Ti2SC (P63/mmc, theoretical density from lattice parameters) was studied experimentally, and its density equals 4.62 g/cm³. As measured, Cu3TbS3 (P-3, trigonal) is found to have a density of 5.9 g/cm³. Cr (288 to 293 K) was studied experimentally, and its density equals 7 g/cm³. BaMg0.5U0.5O3 (perovskite, from unit-cell volume) was studied experimentally, and its density equals 7.14 g/cm³. As measured, TlPbI3 (orthorhombic) is found to have a density of 6.6 g/cm³. As measured, As is found to have a density of 5.6 g/cm³. Sm4O4Se3 (directly measured density) was studied experimentally, and its density equals 7.08 g/cm³. Ca3Al2(OH)12 (Ia-3d, katoite, synthetic, X-ray density) was studied experimentally, and its density equals 2.53 g/cm³. Pb4Cu4Cl8O4(H2O)5 (cumengite, specific gravity) was studied experimentally, and its density equals 4.77 g/cm³. NaBO2(H2O)2 (triclinic, 298 K) was studied experimentally, and its density equals 1.905 g/cm³. IrAs2 (P21/c, arsenopyrite, 298 K) was studied experimentally, and its density equals 10.83 g/cm³. As measured, Fe0.93Al0.07 (nominal 3.5% Al by weight) is found to have a density of 7.5 g/cm³. Li3PO4 (crystal or theoretical maximum density) was studied experimentally, and its density equals 2.46 g/cm³. Ca10(Si2O7)2(SiO4)Cl2(OH)2 (C2/c, rustumite, X-ray density) was studied experimentally, and its density equals 2.921 g/cm³. Ca2BAsO4(OH)4 (cahnite) was studied experimentally, and its density equals 3.156 g/cm³. As measured, SiO2 (P41212, β-cristobalite (low-temperature, tetragonal)) is found to have a density of 2.32 g/cm³. COF2 (83 K) was studied experimentally, and its density equals 1.388 g/cm³. NaSr7AlB18O36 (R-3c, calculated from X-ray cell) was studied experimentally, and its density equals 3.49 g/cm³. As measured, TlBr (Pm-3m, cubic) is found to have a density of 7.54 g/cm³. Pt0.826Rh0.174 (293 K) was studied experimentally, and its density equals 20 g/cm³. As measured, PbSe (373 K) is found to have a density of 8.053 g/cm³. As measured, Pb(Mg0.3333Nb0.6667)0.7Ti0.3O3 (after DC poling) is found to have a density of 8.1 g/cm³. FeO(OH) (Cmcm, γ (lepidocrocite), X-ray density, 298 K) was studied experimentally, and its density equals 3.973 g/cm³. As measured, Tl (Im-3m, β, bcc, 535 K) is found to have a density of 11.6 g/cm³. TiN (theoretical density) was studied experimentally, and its density equals 5.43 g/cm³. V3Ga2N (cubic, calculated from lattice parameter) was studied experimentally, and its density equals 7.01 g/cm³. As measured, Na2CuB3P2O11(OH)(H2O)0.67 (hexagonal, calculated from X-ray cell) is found to have a density of 2.862 g/cm³. RbBa2SnS4Cl (monoclinic, from X-ray cell) was studied experimentally, and its density equals 3.943 g/cm³. As measured, Ag (vacuum-distilled, then compressed, 293 K) is found to have a density of 10.503 g/cm³. As measured, B (γ-B28) is found to have a density of 2.544 g/cm³. As measured, Fe0.936Si0.064 (3.3% Si by weight) is found to have a density of 7.65 g/cm³. As measured, Cu2P is found to have a density of 6.4 g/cm³.